Values from experiment

compound & method & refractive index \\
\hline
Ca2Mn2(OH)4B4O7(OH)2 (Pbam, at 589 nm, roweite, middle principal value) & experiment & 1.7 \\
BaSi2O5 (at 589 nm, sanbornite, middle principal value) & experiment & 1.6 \\
Eu2SiO4 (at 589 nm, greatest principal value) & experiment & 1.9 \\
NaBr(H2O)2 (P21/c, at 589 nm, monoclinic, greatest principal value) & experiment & 1.5 \\
Fe2(SeO3)3(H2O)6 (P21/c, at 589 nm, mandarinoite, greatest principal value) & experiment & 1.9 \\
Mg5(CO3)4(OH)2(H2O)5 (at 589 nm, dypingite, greatest principal value) & experiment & 1.5 \\
K2S4O6 (at 589 nm, middle principal value, 298 K) & experiment & 1.6 \\
NaAlSi3O8 (at 589 nm, albite, greatest principal value) & experiment & 1.5 \\
Na2B4O7(H2O)10 (C2/c, at 589 nm, borax, middle principal value) & experiment & 1.5 \\
LiTaO3 (at 1200 nm, in the basal plane) & experiment & 2.1 \\
SnO2 (P42/mnm, at 578 nm, cassiterite, in the basal plane, 289 K) & experiment & 2 \\
BeO (at 550 nm, thin-film databook value) & experiment & 1.7 \\
Al2O3 (at 800 nm, sapphire, Ti-doped laser crystal, 298 K) & experiment & 1.8 \\
RbClO4 (at 589 nm, orthorhombic, middle principal value) & experiment & 1.5 \\
AlO(OH) (at 589 nm, V, greatest principal value) & experiment & 1.7 \\
SiO2 (P43212, at 589 nm, low cristobalite, in the basal plane) & experiment & 1.5 \\
Zr (at 632.8 nm, substrate under anodic oxide, from ellipsometric fit, 298 K) & experiment & 2.2 \\
Al2SiO4F2 (at 589 nm, topaz, F end member, greatest principal value) & experiment & 1.6 \\
BeSO4(H2O)4 (at 486 nm, along c) & experiment & 1.4 \\
ZnS (Ag-doped) & experiment & 2.4 \\
Al2O3 (film, at 633 nm) & experiment & 1.6 \\
InN (P63mc, at 589 nm, wurtzite) & experiment & 2.6 \\
GaAs (film, at 1310 nm) & experiment & 3.4 \\
Be2(OH)BO3 (Pbca, at 589 nm, hambergite, greatest principal value) & experiment & 1.6 \\
Nd0.05Y0.95Al3(BO3)4 (at 578 nm, along c) & experiment & 1.7 \\
Sb2S3 (amorphous, at 633 nm) & experiment & 3.1 \\
CaAl2Si2O8 (at 589 nm, anorthite, average over directions) & experiment & 1.6 \\
BeAlSiO4(OH) (at 589 nm, euclase, greatest principal value) & experiment & 1.7 \\
SrCO3 (at 589 nm, strontianite, greatest principal value) & experiment & 1.7 \\
FeAl(PO4)(OH)2(H2O) (Aea2, at 589 nm, childrenite, least principal value) & experiment & 1.6 \\
LiNbO3 (at 633 nm, along c) & experiment & 2.2 \\
TiO2 (P42/mnm, at 589 nm, rutile, least principal value, 293 K) & experiment & 2.6 \\